When CrI2 (Cmcm, 298.15 K) is measured, the formation enthalpy is -156.9 kJ/mol.

Researchers measured Pd(OH)4 (precipitated, 298 K) and found that its formation enthalpy is -715.9 kJ/mol.

Researchers measured ZrBr4 (Pa-3, cubic, 298 K) and found that its formation enthalpy is -760.7 kJ/mol.

Researchers measured CsF (Fm-3m, NaCl type, 298 K) and found that its formation enthalpy is -565.3 kJ/mol.

Researchers measured Al2TiO5 (298 K) and found that its formation enthalpy is -2625.5 kJ/mol.

Researchers measured MgCl2 (R-3m, chloromagnesite, 298 K) and found that its formation enthalpy is -641.62 kJ/mol.

Researchers measured Pr6O11 (constant-enthalpy free-energy fit from 298 K, 298 K) and found that its formation enthalpy is -5749 kJ/mol.

Researchers measured FeO (Fm-3m, wustite, NaCl type, 298 K) and found that its formation enthalpy is -266.5 kJ/mol.

Researchers measured HgO (red, 298 K) and found that its formation enthalpy is -90.71 kJ/mol.

When TiO2 (P42/mnm, rutile, internally consistent dataset, optimised value, 298 K) is measured, the formation enthalpy is -944.75 kJ/mol.

When Na2SeO4 (critically evaluated selected value, 298.15 K) is measured, the formation enthalpy is -1076.5 kJ/mol.

Researchers measured Hg2Br2 (298 K) and found that its formation enthalpy is -206.7 kJ/mol.